In the laboratory, KB6 (Pm-3m, CaB6 type, cubic) shows a density of 2.3 g/cm³.
In the laboratory, Ag8GeTe6 (γ, cubic) shows a density of 7.3 g/cm³.
In the laboratory, CaSiO3 (wollastonite (triclinic)) shows a density of 3 g/cm³.
In the laboratory, K2Mg(SeO4)2(H2O)6 shows a density of 2.4 g/cm³.